Measured properties

| composition | band gap [eV], measured |
|---|---|
| CuSbS2 (indirect, optical absorption, 4 K) | 1.6 |
| CuAlTe2 (I-42d, chalcopyrite, direct, 298 K) | 2.1 |
| NaSn5Pb13SbTe20 (polycrystal, cubic) | 0.2 |
| PbI2 | 2.5 |
| Ga4Pb4GeS12 (tetragonal, approximate) | 2.4 |
| CuSCN (film) | 3.8 |
| Rb3(AlSe2)3(GeSe2)7 (monoclinic) | 2.4 |
| In0.68Ga0.32As (lattice mismatched on InP) | 0.6 |
| Cu3SbS3 (I-43m, approximate) | 1.0 |
| SiC (cubic) | 2.4 |
| GaAs (direct, corrected for exciton absorption, optical absorption, 185 K) | 1.5 |
| VO2 (monoclinic, semiconducting phase, below the 67 C transition) | 0.7 |